For barium iron arsenide, the gap is zero. Consider zinc germanium arsenide (ZnGeAs2), which has a gap of 1.15 eV.